Values from experiment

compound	Knoop hardness (experimental) [kgf/mm²]
TaC	2000
C (Fd-3m, (111) face, diamond, along [110])	9000
SiC (moissanite, hexagonal)	3000
PbS (Fm-3m, rock salt)	93
W2C (hexagonal)	3200
BaF2 (Fm-3m, fluorite, along [110])	76
CaF2 (500 g load)	158
WC	2800
BeO (298 K)	1220
Si3N4 (α)	1900
Cu (773 K)	18
Al2O3 (ceramic, typical value for cutting-tool alumina, 298 K)	2100
MgF2	580
Pb (polycrystal, electrodeposited, 99.96% Pb, 5 g load)	7
B (crystallized from melt)	2390
MgAl2O4 (Fd-3m, spinel, 1000 g load)	1140
CaTiO3 (ceramic)	950
CrN (film, HK 0.05, 20 um random arc coating on cemented carbide)	2900
Al2O3 (ceramic, 99.5% Al2O3, 1000 g load, single indentation)	1370
Ge (Fd-3m, (111) face, diamond)	845
SiC (P63mc, (0001) face, 6H, 100 g load, indenter parallel to (1120))	2950
Y2O3 (cubic)	875
SiC (F-43m, (111) face, cubic (β), 100 g load, indenter perpendicular to edge, polished face, frequent cracking)	2830
TiB2 (ceramic, HK0.1, density above 95%, 298 K)	2600